compound	bond length (lab-measured) [Å]
Mg5(BO3)3F (Pna21, for Mg-F)	2
Co (P63/mmc, hcp, for Co-Co, 298 K)	2.5
MnZrF6(H2O)5 (average, B-site F of ZrF8 dodecahedron, for Zr-F)	2
PtSe2 (CdX2 type, for Pt-Se)	2.5
TiO2 (rutile type, other two of the six M-X bonds, for Ti-O)	2
Fe2(TeO3)2SO4(H2O)3 (poughite, shortest Te-O distance, Te(1) site, for Te-O)	1.9
LaOBr (P4/nmm, PbFCl type, for La-O)	2.4
Zr (P63/mmc, α, hcp, for Zr-Zr, 298 K)	3.2